Experiment gives Cr (polycrystal, electrodeposited, annealed at 1200 C, 0.05% oxygen) a density of 7.2 g/cm³.

Experiments find that HgS (cinnabar, approximate specific gravity) has a density of 8.1 g/cm³.

Experiment gives Pt (specific gravity relative to water) a density of 22 g/cm³.

Experiment gives SiO2 (α-cristobalite (high, cubic), high-temperature form, stable 1470-1723 C) a density of 2.2 g/cm³.

Experiment gives SiO2 (cristobalite, printed as specific gravity) a density of 2.3 g/cm³.

Experiments find that CeO2 (theoretical full density) has a density of 7.1 g/cm³.

Experiment gives NH4ClO4 (II (orthorhombic), 298 K) a density of 1.9 g/cm³.

Experiments find that Ta (printed as specific gravity) has a density of 17 g/cm³.

Experiments find that Be (printed as specific gravity) has a density of 1.8 g/cm³.

Experiment gives C (pyrolytic graphite, 298 K) a density of 2.2 g/cm³.

Experiments find that Pt2FeCu (tulameenite) has a density of 15 g/cm³.

Experiments find that HfN (cubic, theoretical density) has a density of 14 g/cm³.

Experiment gives VB2 (given as specific gravity) a density of 5 g/cm³.

Experiments find that W (rounded to integer) has a density of 19 g/cm³.

Experiment gives Na0.5K0.5NbO3 (ceramic) a density of 4.5 g/cm³.

Experiment gives XeFRuF6 (monoclinic) a density of 3.8 g/cm³.

Experiments find that Lu2SiO5 (monoclinic, Ce-doped scintillator host) has a density of 7.4 g/cm³.

Experiments find that NiSi2 (Fm-3m) has a density of 4.9 g/cm³.

Experiment gives Rb (Im-3m, bcc, 5 K) a density of 1.6 g/cm³.

Experiments find that CoSO4(H2O) has a density of 3.1 g/cm³.

Experiment gives In a density of 7.3 g/cm³.

Experiments find that Na4K3Mg(CrO4)B24O39(OH)(H2O)12 (P-31c, iquiqueite, measured specific gravity) has a density of 2 g/cm³.

Experiment gives CdGeAs2 (I-42d, tetragonal) a density of 5.6 g/cm³.

Experiments find that Cu2GeS3 (α, tetragonal, experimental) has a density of 4.5 g/cm³.

Experiment gives LuH2 (Fm-3m, fluorite) a density of 9.2 g/cm³.

Experiments find that Gd (P63/mmc, hcp, 293 K) has a density of 8 g/cm³.

Experiments find that Ba(Nd0.5Nb0.5)O3 (perovskite-type) has a density of 6.5 g/cm³.

Experiments find that SO3 (polymeric (SO3)n) has a density of 2.4 g/cm³.

Experiment gives Mo (at STP) a density of 10 g/cm³.

Experiments find that TiN (fcc) has a density of 5.4 g/cm³.

Experiment gives PbS (galena, natural crystals, about 0.1% Bi and minor Zn, Fe, 292 K) a density of 7.4 g/cm³.

Experiment gives Na3.59Eu2.41GaSb4 (hexagonal, calculated from X-ray cell, 200 K) a density of 4.8 g/cm³.